Laboratory data

## CaF2 (cubic, 200 K)
Lab-measured results
bulk modulus: 93.3 GPa

## Nd (polycrystal, 300 K)
Lab-measured results
bulk modulus: 35 GPa

## MgO (isothermal)
Lab-measured results
bulk modulus: 160 GPa

## NaCl (Fm-3m, NaCl type)
Lab-measured results
bulk modulus: 24.5 GPa

## YAlO3
Lab-measured results
bulk modulus: 200.4 GPa

## CsBr (Pm-3m, CsCl structure, adiabatic, 298 K)
Lab-measured results
bulk modulus: 15.9 GPa

## SrSO4 (celestite)
Lab-measured results
bulk modulus: 81.9 GPa

## CeCu2Si2
Lab-measured results
bulk modulus: 120 GPa

## NaAlSi3O8 (low albite, pressure derivative 6)
Lab-measured results
bulk modulus: 54 GPa

## CaZrF6 (cubic ReO3-type, 300 K)
Lab-measured results
bulk modulus: 37 GPa

## K (Im-3m, bcc, 298 K)
Lab-measured results
bulk modulus: 3.2 GPa

## Ni (298 K)
Lab-measured results
bulk modulus: 185.35 GPa